Reported measurements

| composition | unit cell, measured |
|---|---|
| K14Al14Si14O56(H2O)28 (zeolite H (K-I), hexagonal) | a = 13.47 Å, c = 13.25 Å |
| Ba2BiDyO6 (Fm-3m, ordered perovskite) | a = 8.583 Å |
| HoFe6Ge6 (P6/mmm, YCo6Ge6 type) | a = 5.11 Å, c = 4.056 Å |
| Ba0.47Sr0.53TiO3 (film, perovskite, out-of-plane, film on SrRuO3/MgO(100)) | a = 3.966 Å |
| MgC2 (tetragonal, ThC2 type) | a = 5.55 Å, c = 5.08 Å |
| Er2WO6 (monoclinic) | a = 5.494 Å, b = 15.95 Å, c = 5.034 Å |
| Zr3Ga2 (P4/mbm, U3Si2 type) | a = 7.349 Å, c = 3.692 Å |
| CaSiO3 (triclinic) | a = 6.9 Å, b = 11.78 Å, c = 19.65 Å |